- ZrO2 (monoclinic): formation enthalpy (experimental) -258.1 kcal/mol
- CsBr (298 K): formation enthalpy (experimental) -97.5 kcal/mol
- PbO2 (β, 298 K): formation enthalpy (experimental) -66.12 kcal/mol
- VO (298 K): formation enthalpy (experimental) -100 kcal/mol
- PuH2 (298 K): formation enthalpy (experimental) -37.4 kcal/mol
- Ba(CN)2 (298 K): formation enthalpy (experimental) -48 kcal/mol
- PbMoO4 (298 K): formation enthalpy (experimental) -249.9 kcal/mol
- Na2S4O6(H2O)2 (298 K): formation enthalpy (experimental) -550 kcal/mol
- AgSCN (thiocyanate, 298 K): formation enthalpy (experimental) 21 kcal/mol
- NaHSO4: formation enthalpy (experimental) -269.4 kcal/mol
- MgF2 (rutile, 298 K): formation enthalpy (experimental) -263.5 kcal/mol
- Nb2N (298 K): formation enthalpy (experimental) -61.1 kcal/mol